Measured properties

composition	unit cell (measured)
Ba(UO2)2(PO4)2(H2O)12 (uranocircite I)	c = 22.59 Å